Q: What formation enthalpy has been measured for CaFeSi2O6 (hedenbergite, 298 K)?
A: -2845.4 kJ/mol.

Q: What formation enthalpy has been measured for Na2O2 (α, 298.15 K)?
A: -513.21 kJ/mol.

Q: What formation enthalpy has been measured for MgAl2O4 (spinel, 298 K)?
A: -2299.3 kJ/mol.

Task: give the experimental result for SnSe (orthorhombic, 298 K).
Answer: formation enthalpy -94.1 kJ/mol

Task: give the experimental result for MgCu2 (Fd-3m, MgCu2 type (C15), 298 K).
Answer: formation enthalpy -33.9 kJ/mol

Task: give the experimental result for AuSb2 (298 K).
Answer: formation enthalpy -19.5 kJ/mol

Q: What formation enthalpy has been measured for Cr2O3 (trigonal)?
A: -1141 kJ/mol.

Task: give the experimental result for C (diamond, 298 K).
Answer: formation enthalpy 2 kJ/mol